Reported measurements

[measured] AgCl (specific gravity): density = 5.5 g/cm³
[measured] Ge5Sb2Te8 (Fm-3m, rock-salt type, quenched metastable, disordered cation vacancies): density = 6.34 g/cm³
[measured] Pb6As2O7Cl4 (ecdemite, measured specific gravity): density = 7.14 g/cm³
[measured] Fe3O4 (Fd-3m, magnetite, specific gravity of mineral, 298 K): density = 5.175 g/cm³
[measured] NiPtF6 (R-3, powder, LiSbF6 type): density = 6.35 g/cm³
[measured] (CdSO4)3(H2O)8 (monoclinic): density = 3.09 g/cm³
[measured] Mn7(AsO4)2(OH)8 (P21/c, allactite): density = 3.83 g/cm³
[measured] Cu2GeS3 (β, cubic, calculated from X-ray cell): density = 4.36 g/cm³
[measured] InF3 (298 K): density = 4.39 g/cm³
[measured] Cu2BaSiSe4 (trigonal, calculated from X-ray cell): density = 5.281 g/cm³
[measured] NbN (298 K): density = 8.4 g/cm³
[measured] PbS (Fm-3m, galena): density = 7.57 g/cm³
[measured] Cu1.96S (djurleite): density = 5.63 g/cm³
[measured] ZnS (cubic, 298 K): density = 4.088 g/cm³
[measured] CaLaTh(AsO4)3 (powder, monazite type, directly measured density): density = 5.8 g/cm³
[measured] KCl (directly measured bulk density): density = 1.988 g/cm³
[measured] YB4: density = 4.356 g/cm³
[measured] CaIn2(PO4)2(HPO4) (calculated from X-ray cell): density = 4.17 g/cm³
[measured] Si (Fd-3m, diamond, 300 K): density = 2.329 g/cm³
[measured] Ba3BP3O12 (Ibca, orthorhombic): density = 4.208 g/cm³
[measured] PtGeSe (orthorhombic, X-ray density): density = 10.52 g/cm³
[measured] Ge (diamond structure): density = 5.4 g/cm³
[measured] TlNO3 (294.6 K): density = 5.56 g/cm³
[measured] C (diamond, chemical vapor deposited): density = 3.5 g/cm³